Laboratory data

Er (100 K) by measurement -> thermal conductivity 12 W/(m K)
CdSe (P63mc, hexagonal, undoped, along a) by measurement -> thermal conductivity 6.2 W/(m K)
Al (533.2 K) by measurement -> thermal conductivity 225 W/(m K)
Y3Al5O12 (Yb-doped laser material) by measurement -> thermal conductivity 10 W/(m K)
CuCr2Se4 (Fd-3m, polycrystal, spinel, hot-pressed, over 90% dense, 298 K) by measurement -> thermal conductivity 3.7 W/(m K)
CaO (ceramic, 1273 K) by measurement -> thermal conductivity 8 W/(m K)
Ca2FeMoO6 (perovskite, 1250 K) by measurement -> thermal conductivity 3.2 W/(m K)
K (solid at its melting point) by measurement -> thermal conductivity 98.5 W/(m K)